Experimental results

Mg1.826Fe0.162SiO4 (olivine) by measurement -> elastic constant C66 79 GPa
Al2SiO5 (andalusite, 298 K) by measurement -> elastic constant C66 112 GPa
HIO3 (α, constant electric field) by measurement -> elastic constant C66 16 GPa
Bi2Sr2CaCu2O8 (error above 10%, 250 K) by measurement -> elastic constant C66 50 GPa
CoSO4(H2O)7 (monoclinic, 298 K) by measurement -> elastic constant C66 10 GPa
Na2Al2Si3O10(H2O)2 (natrolite, 298 K) by measurement -> elastic constant C66 41 GPa
BaTiO3 (tetragonal, 298 K) by measurement -> elastic constant C66 120 GPa
Sn (I41/amd, β, adiabatic, 301 K) by measurement -> elastic constant C66 24 GPa
KH2AsO4 (I-42d, tetragonal, 298 K) by measurement -> elastic constant C66 7 GPa
BaSO4 (barite, 298 K) by measurement -> elastic constant C66 28 GPa
BaSO4 (barite, 378 K) by measurement -> elastic constant C66 27 GPa
LiTaO3 (constant field, 298 K) by measurement -> elastic constant C66 98 GPa